As measured, Cu3Cd2(OH)6(SO4)2(H2O)4 (at 589 nm, greatest principal value) is found to have a refractive index of 1.77.
As measured, SrTiO3 is found to have a refractive index of 2.39.
YAlO3 (at 589 nm, orthorhombic, birefringent) was studied experimentally, and its refractive index equals 1.938.
As measured, CaTiO3 (mean index, visible light) is found to have a refractive index of 2.35.
CaF2 (film, at 1550 nm) was studied experimentally, and its refractive index equals 1.43.
Na4UO2(CO3)3 (at 589 nm, middle principal value) was studied experimentally, and its refractive index equals 1.645.
K2(UO2)2(Si2O5)3(H2O)4 (at 589 nm, weeksite, middle principal value) was studied experimentally, and its refractive index equals 1.603.
Co (at 590 nm, in the basal plane) was studied experimentally, and its refractive index equals 2.13.
As measured, Tl2SeO4 (at 589 nm, orthorhombic, least principal value) is found to have a refractive index of 1.949.
MgAl2O4 (Fd-3m, ceramic, at 1000 nm, spinel) was studied experimentally, and its refractive index equals 1.704.
La(NO3)3(H2O)4 (at 589 nm, least principal value) was studied experimentally, and its refractive index equals 1.521.
Si (amorphous, at 413.3 nm) was studied experimentally, and its refractive index equals 4.38.
As measured, GaAs is found to have a refractive index of 3.36.
As measured, C (at 633 nm, graphite, in the basal plane) is found to have a refractive index of 2.88.
As measured, Al2SiO5 (P-1, at 589 nm, kyanite, middle principal value) is found to have a refractive index of 1.72.
MgAlBO4 (at 589 nm, sinhalite, greatest principal value) was studied experimentally, and its refractive index equals 1.705.